Values from experiment

Q: What thermal conductivity has been measured for C (Fd-3m, diamond, type IIa, 150 K)?
A: 60 W/(cm K).

Task: give the experimental result for SiC (hexagonal, c = 1.5117 nm).
Answer: thermal conductivity 4.9 W/(cm K)

Task: give the experimental result for GaN (1e+18 carriers per cm³, n-type, in the basal plane, 298 K).
Answer: thermal conductivity 2 W/(cm K)

Q: What thermal conductivity has been measured for Na0.804WO3 (third run, along [100], 771 K)?
A: 0.26 W/(cm K).